Laboratory data

Experiment gives TbRh1.5Ir0.5Si2 a Néel temperature of 75 K.

Experiments find that NiCr2O4 (tetragonal spinel) has a Néel temperature of 65 K.

Experiments find that TbBi has a Néel temperature of 17 K.

Experiments find that DyNi2B2C has a Néel temperature of 10.4 K.

Experiments find that URu2Si2 (tetragonal, approximate, onset of magnetic Bragg reflection) has a Néel temperature of 17 K.

Experiments find that DyVO4 has a Néel temperature of 3 K.

Experiments find that La2CuO4 (K2NiF4 type) has a Néel temperature of 325 K.

Experiments find that Cr2O3 has a Néel temperature of 306 K.

Experiment gives TbCoO3 a Néel temperature of 3.3 K.

Experiments find that NiO (bulk) has a Néel temperature of 530 K.

Experiments find that Cr1.48Fe0.52O3 has a Néel temperature of 210 K.

Experiments find that MnInCrS4 (Fd-3m, spinel) has a Néel temperature of 13 K.

Experiment gives FeF3 (Fd-3m, powder, pyrochlore) a Néel temperature of 18 K.

Experiment gives La0.35Ca0.65MnO3 a Néel temperature of 160 K.

Experiments find that TbFeO3 (Fe sublattice ordering) has a Néel temperature of 652 K.

Experiment gives Nd (P63/mmc, α, double hexagonal close-packed, ordering of hexagonal-site layers) a Néel temperature of 19.5 K.

Experiment gives GdFeO3 (Pnma, ordering of Gd sublattice only) a Néel temperature of 2.6 K.

Experiment gives ErP (film, epitaxial film) a Néel temperature of 4.8 K.

Experiment gives Sr2MnWO6 (P21/c, double perovskite) a Néel temperature of 10 K.

Experiments find that MnP (Pnma, ferromagnetic to antiferromagnetic transition) has a Néel temperature of 47 K.

Experiments find that SmBa2Cu3O7 (orthorhombic 1-2-3, rare-earth sublattice ordering) has a Néel temperature of 0.61 K.

Experiments find that UCu5Al7 (I4/mmm, ThMn12 type) has a Néel temperature of 18 K.

Experiments find that MnS (Fm-3m, NaCl type) has a Néel temperature of 165 K.

Experiments find that ZnV2O4 (spinel, collinear order) has a Néel temperature of 40 K.